Ca3GeO5 (incongruent) was studied experimentally, and its melting point equals 1880 °C.
OF2 (solid) was studied experimentally, and its melting point equals -224 °C.
As measured, N4S4 (monoclinic) is found to have a melting point of 180 °C.
Na3ZrF7 (congruent) was studied experimentally, and its melting point equals 850 °C.
ZrO2 was studied experimentally, and its melting point equals 2650 °C.
UCl3Br was studied experimentally, and its melting point equals 521 °C.
As measured, Ta2O5 (β, orthorhombic) is found to have a melting point of 1780 °C.
As measured, N2H4(H2O) (solid, trigonal) is found to have a melting point of -52 °C.
As measured, K2CrO4 is found to have a melting point of 977 °C.
LiCl (Fm-3m, NaCl type) was studied experimentally, and its melting point equals 606 °C.
SnCl4(H2O)5 (monoclinic) was studied experimentally, and its melting point equals 56 °C.
PbS was studied experimentally, and its melting point equals 1110 °C.
Br2O (solid) was studied experimentally, and its melting point equals -18 °C.
As measured, Pt0.861Cu0.139 (solidus, Pt-5 wt% Cu) is found to have a melting point of 1720 °C.
NaOCl(H2O)2.5 was studied experimentally, and its melting point equals 58 °C.
CaTiSiO5 (sphene) was studied experimentally, and its melting point equals 1390 °C.
V3B2 (tetragonal, approximate) was studied experimentally, and its melting point equals 1900 °C.
As measured, Na2B4O7 is found to have a melting point of 741 °C.
As measured, Zn is found to have a melting point of 415 °C.
Pt (99.9% Pt) was studied experimentally, and its melting point equals 1770 °C.
Sb was studied experimentally, and its melting point equals 624 °C.
As measured, PSBr3 is found to have a melting point of 38 °C.
As measured, Ag2Te (α, cubic) is found to have a melting point of 958 °C.
ZnF2 (tetragonal) was studied experimentally, and its melting point equals 872 °C.